Experimental results

Experiments find that (NH4)2HPO4 (298 K) has a standard entropy of 177 J/(mol K).

Experiment gives PbO (red, 298 K) a standard entropy of 67.84 J/(mol K).